Reported measurements

## Zn(PO3)2 (298.15 K)
Experimental results
formation enthalpy: -498 kcal/mol

## PbO (298 K)
Experimental results
formation enthalpy: -53 kcal/mol

## CaH2 (orthorhombic, C29 type)
Experimental results
formation enthalpy: -45 kcal/mol

## Ni3Al (Pm-3m, Cu3Au type)
Experimental results
formation enthalpy: -38 kcal/mol

## TaC0.982 (recalculated with newer Ta2O5 formation heat, 298 K)
Experimental results
formation enthalpy: -33 kcal/mol

## CsF (298 K)
Experimental results
formation enthalpy: -132 kcal/mol

## CdSiO3 (298 K)
Experimental results
formation enthalpy: -271 kcal/mol

## CuFeO2 (298 K)
Experimental results
formation enthalpy: -127 kcal/mol

## Al2O3(H2O) (α-Al2O3·H2O, 298.16 K)
Experimental results
formation enthalpy: -472 kcal/mol

## Sm2O3 (monoclinic, 298.15 K)
Experimental results
formation enthalpy: -434 kcal/mol

## BeCl2(H2O)4 (298 K)
Experimental results
formation enthalpy: -432 kcal/mol

## As2O4 (298 K)
Experimental results
formation enthalpy: -176 kcal/mol

## Bi2Se3 (298 K)
Experimental results
formation enthalpy: -33 kcal/mol

## H2NSO3H (298 K)
Experimental results
formation enthalpy: -161 kcal/mol

## MoB (298 K)
Experimental results
formation enthalpy: -21 kcal/mol

## BiO (298 K)
Experimental results
formation enthalpy: -50 kcal/mol